Laboratory data

U (resistivity) was studied experimentally, and its Debye temperature equals 121 K. Ce0.1Co4Sb12 (skutterudite, nominal composition, measured void occupancy 4.7%, calorimetric) was studied experimentally, and its Debye temperature equals 283 K. RbCl (Fm-3m, NaCl structure, from elastic constants, elastic) was studied experimentally, and its Debye temperature equals 161.5 K. As measured, Fe (calorimetric) is found to have a Debye temperature of 450 K. CoO (Fm-3m, NaCl type, elastic) was studied experimentally, and its Debye temperature equals 514 K. As measured, Mo (isotope 100Mo, reprocessed to remove carbon, calorimetric) is found to have a Debye temperature of 440 K. Pb0.884Cd0.116Te (Fm-3m, powder, rocksalt, diffraction) was studied experimentally, and its Debye temperature equals 130.1 K. ReO3 (cubic, from Hill average of single-crystal elastic constants, elastic, 293 K) was studied experimentally, and its Debye temperature equals 576.1 K. As measured, TlBr (Pm-3m, CsCl type, 298 K) is found to have a Debye temperature of 126 K. As measured, C (Fd-3m, diamond) is found to have a Debye temperature of 2200 K. W (bcc, approximate) was studied experimentally, and its Debye temperature equals 390 K. Pu (Fm-3m, powder, δ, diffraction) was studied experimentally, and its Debye temperature equals 80 K. As measured, GaP (cubic) is found to have a Debye temperature of 460 K. As measured, ZnTe (F-43m, zinc blende, calorimetric) is found to have a Debye temperature of 201 K. Ir (fcc, mean value) was studied experimentally, and its Debye temperature equals 430 K. Ar (solid) was studied experimentally, and its Debye temperature equals 93 K. As measured, RbBr (approximate high-temperature limit, calorimetric) is found to have a Debye temperature of 140 K. As measured, Dy (elastic, 0 K) is found to have a Debye temperature of 183 K. As measured, Be is found to have a Debye temperature of 1440 K. As measured, NaF (cubic) is found to have a Debye temperature of 492 K. As measured, Zn (measured at about half the Debye temperature) is found to have a Debye temperature of 327 K. As measured, Cu (limit T to 0 K, calorimetric) is found to have a Debye temperature of 347 K. As measured, CsAu (Pm-3m, CsCl type, from recoil-free fraction relative to metallic Au, at 1 bar, 4.2 K) is found to have a Debye temperature of 72 K. As measured, ZnTe (ZnS type) is found to have a Debye temperature of 250 K.